What is the bandgap of Sr2CdGe2OS6? It is approximately 3.13 eV.

Consider Y6Si2.5S14, which has a bandgap of around 2.4 eV.